Laboratory data

When VO2 (P42/mnm, rutile, in the basal plane, 653 K) is measured, the linear thermal expansion coefficient is 4.1 10⁻⁶/K. When Mo (polycrystal, 83 to 273 K) is measured, the linear thermal expansion coefficient is 4.2 10⁻⁶/K. When Co (P63/mmc, hcp, 293 K) is measured, the linear thermal expansion coefficient is 12.8 10⁻⁶/K. When Mg2Al4Si5O18 (α-cordierite, 298 to 973 K) is measured, the linear thermal expansion coefficient is 2.6 10⁻⁶/K. When CsI (123 K) is measured, the linear thermal expansion coefficient is 42.2 10⁻⁶/K. When SiC (β (3C)) is measured, the linear thermal expansion coefficient is 2.77 10⁻⁶/K. Researchers measured YAlO3 (deformed perovskite, along a) and found that its linear thermal expansion coefficient is 4.2 10⁻⁶/K. Researchers measured Al2O3 (R-3c, ceramic, α, 99.5% pure, not fully dense (3.87 g/cm3), 298 to 673 K) and found that its linear thermal expansion coefficient is 7.6 10⁻⁶/K.